Laboratory data

[measured] ZnO (zincite): density = 5.6 g/cm³
[measured] CaCr2O4: density = 4.8 g/cm³
[measured] NaSCN: density = 1.7 g/cm³
[measured] Pd3Si (Pnma, cementite (D011), calculated from X-ray cell): density = 10 g/cm³